Measured properties

- NiI2(H2O)6 (P-3m1, NiI2·6H2O type, trigonal): unit cell (experimental) a = 7.638 Å, c = 4.876 Å
- Hg (I4/mmm, Hg II, tetragonal, 77 K): unit cell (experimental) a = 3.995 Å, c = 2.825 Å
- Li2B4O7: unit cell (experimental) c = 10.297 Å
- Ti0.31Co0.69 (TiCo2(h), hexagonal): unit cell (experimental) c = 15.427 Å
- KAl2(AlSi3O10)(OH)2 (muscovite): unit cell (experimental) a = 5.19 Å, b = 9 Å, c = 20.04 Å
- Al72.5Mn17.4Si10.1 (α, 1/1 cubic approximant): unit cell (experimental) a = 12.68 Å
- Ge3Ru2 (orthorhombic): unit cell (experimental) a = 11.436 Å, b = 9.238 Å, c = 5.716 Å
- Pb6Bi2S9 (heyrovskyite): unit cell (experimental) a = 13.719 Å, b = 31.39 Å, c = 4.132 Å
- AgLa3GeS7 (hexagonal): unit cell (experimental) c = 5.85 Å
- Ca5La5(SiO4)6OH (apatite, fired in N2+H2O+H2, OH content disputed): unit cell (experimental) a = 9.62 Å, c = 7.12 Å
- Bi4Ti3O12 (pseudo-orthorhombic cell, 298 K): unit cell (experimental) a = 5.445 Å, b = 5.411 Å, c = 32.843 Å
- SiO2 (P41212, α-cristobalite): unit cell (experimental) c = 6.99 Å